Values from experiment

Researchers measured Gd and found that its elastic constant C11 is 67.8 GPa.